Experimental results

According to lab measurements, GaAs ((100) face, thin native oxide at interface, with W) has a Schottky barrier for electrons of 0.65 eV. According to lab measurements, SiC (P63mc, 4H, C-face, hydrogen-terminated before metallization, with Ni) has a Schottky barrier for electrons of 1.9 eV. According to lab measurements, GaP (with Al) has a Schottky barrier for electrons of 1.1 eV. In the laboratory, SiC (P63mc, (0001) face, 4H, n-type, as-deposited, with TiW) shows a Schottky barrier for electrons of 1.2 eV. In the laboratory, GaAs (n-type, with W) shows a Schottky barrier for electrons of 0.8 eV. In the laboratory, InP ((110) face, n-type, clean UHV-cleaved surface, with Ni) shows a Schottky barrier for electrons of 0.32 eV. In the laboratory, Si ((111) face, n-type, lattice-matched epitaxial silicide, type B orientation, approximate, with NiSi2) shows a Schottky barrier for electrons of 0.78 eV. According to lab measurements, SiC (P63mc, (0001) face, 4H, laterally homogeneous, image-force corrected, with Ti) has a Schottky barrier for electrons of 1.1 eV. In the laboratory, Si ((111) face, n-type, with Pd) shows a Schottky barrier for electrons of 0.72 eV. In the laboratory, In0.46Ga0.54P (film, zero bias, interface layer present, non-ideal diode, with In, 300 K) shows a Schottky barrier for electrons of 0.5 eV. In the laboratory, Si (n-type, with Pt2Si) shows a Schottky barrier for electrons of 0.85 eV. In the laboratory, Si (n-type, with Pt) shows a Schottky barrier for electrons of 0.85 eV. In the laboratory, Si (amorphous, film, undoped hydrogenated a-Si by PECVD, assumed mobility and density of states, ideality factor 1.34, with Pd) shows a Schottky barrier for electrons of 1 eV. According to lab measurements, SiC (P63mc, 4H, sputtered Mo contact, no nitrogen, with Mo, 298 K) has a Schottky barrier for electrons of 0.68 eV. In the laboratory, SiC (6H, 300 K value of linear temperature fit, with Ni, 300 K) shows a Schottky barrier for electrons of 1 eV. In the laboratory, GaAs (n-type, chemically etched, unannealed, in air, with Pd, 298 K) shows a Schottky barrier for electrons of 0.95 eV. According to lab measurements, Si ((100) face, collector diode of spin-valve transistor, with Au, 290 K) has a Schottky barrier for electrons of 0.8 eV. In the laboratory, Si ((100) face, n-type, polycrystalline contact, with Ti) shows a Schottky barrier for electrons of 0.52 eV. In the laboratory, Si (direct junction without interlayer, n-type about 2 ohm cm, with W, 298 K) shows a Schottky barrier for electrons of 0.67 eV. In the laboratory, Si (n-type Si, with Co) shows a Schottky barrier for electrons of 0.61 eV. According to lab measurements, GaN (Ga flux and annealed surface, with Cs) has a Schottky barrier for electrons of 0.14 eV. According to lab measurements, GaN (approximate value, with Ni) has a Schottky barrier for electrons of 1 eV. In the laboratory, GaP (n-type, highest reported value, with Mg, 300 K) shows a Schottky barrier for electrons of 1 eV. In the laboratory, Si ((111) face, intimate contact on vacuum-cleaved surface, with Ni) shows a Schottky barrier for electrons of 0.74 eV.